Measured properties

According to lab measurements, CdS (lattice part, 300 K) has a thermal conductivity of 0.16 W/(cm K).

According to lab measurements, Ge (n-type, 77 K) has a thermal conductivity of 3.5 W/(cm K).